As measured, NaMg3Al6(Si6O18)(BO3)3(OH)4 ((10-10) face, dravite, 100 g load, average of 10 tests, natural mineral) is found to have a Vickers hardness of 1133 kgf/mm².
As measured, Tb (polycrystal) is found to have a Vickers hardness of 38 kgf/mm².
FeSi was studied experimentally, and its Vickers hardness equals 936 kgf/mm².
As measured, SiC (ceramic, hot pressed, manufacturer's value) is found to have a Vickers hardness of 2300 kgf/mm².
Al87La8Ni5 (amorphous, 298 K) was studied experimentally, and its Vickers hardness equals 260 kgf/mm².
As measured, Cr (300 K) is found to have a Vickers hardness of 135 kgf/mm².
Zr0.4Hf0.6O2 (CO2-laser melted and rapidly solidified) was studied experimentally, and its Vickers hardness equals 1660 kgf/mm².
MnO2 (pyrolusite, natural mineral, average perpendicular to fibers) was studied experimentally, and its Vickers hardness equals 76 kgf/mm².
Nb0.8Ta0.2 (polycrystal, HV 0.2, sintered, cross-rolled to 0.25 mm, annealed 1170 °C 35 min) was studied experimentally, and its Vickers hardness equals 104 kgf/mm².
As measured, PbZr0.52Ti0.48O3 (ceramic, bulk sintered reference) is found to have a Vickers hardness of 350 kgf/mm².
As measured, Al2O3 (corundum) is found to have a Vickers hardness of 2300 kgf/mm².
As measured, CdTe is found to have a Vickers hardness of 43.4 kgf/mm².
TaC (HV 0.05 microhardness) was studied experimentally, and its Vickers hardness equals 1800 kgf/mm².
As measured, TiN (film, 200 gf load, indent measured by SEM, 9.5 um reactively sputtered coating) is found to have a Vickers hardness of 2391 kgf/mm².
As measured, NiTeSe (P-3m1, kitkaite) is found to have a Vickers hardness of 110 kgf/mm².
TiB2 was studied experimentally, and its Vickers hardness equals 4200 kgf/mm².
As measured, TaC (face-centred cubic) is found to have a Vickers hardness of 2500 kgf/mm².
As measured, Na(ClO3)0.8(BrO3)0.2 (75 g load) is found to have a Vickers hardness of 148 kgf/mm².
Fe7S8 (pyrrhotite, isotropic sections) was studied experimentally, and its Vickers hardness equals 303 kgf/mm².
Cu2O (Pn-3m, cuprite, mean of range 179-249) was studied experimentally, and its Vickers hardness equals 204 kgf/mm².
ZrC (fcc, 50 g load) was studied experimentally, and its Vickers hardness equals 2700 kgf/mm².
As measured, NiAs (niccolite, natural mineral, 100 g load, anisotropic sections) is found to have a Vickers hardness of 336 kgf/mm².
ZrO2 (ceramic, partially stabilised, >97% pure) was studied experimentally, and its Vickers hardness equals 1300 kgf/mm².
Ti26.8Al11.5Zr1.4Nb7.4N52.9 (Fm-3m, film, NaCl type, arc ion plated on WC-8%Co, -50 V bias) was studied experimentally, and its Vickers hardness equals 2880 kgf/mm².